Laboratory data

composition & method & quadrupole splitting [mm/s] \\
\hline
AlFeF5(H2O)2 (Fe2+, single-site fit, for Fe, 80 K) & experiment & 3.01 \\
Dy3Fe27.4Cr1.6 (Fe site group 3 of 5, for Fe, 4.2 K) & experiment & 0.03 \\
FeF3(H2O)3 (for Fe, 298 K) & experiment & 0.48 \\
Gd2Fe14B (4e site, for Fe, 298 K) & experiment & 0.24 \\
FeSi2 (β, site II, 57Co-doped source experiment, local distortion by Co, for Fe) & experiment & 0.42 \\
LiFeCo3TeO8 (orthorhombic spinel-derived, octahedral B site, for Fe, 298 K) & experiment & 0.508 \\
Ce3Fe25.0Cr4.0 (Fe site group 2 of 5, for Fe, 4.2 K) & experiment & 0.06 \\
YCa2Sn2Fe3O12 (garnet, for Sn, 298 K) & experiment & 0.42 \\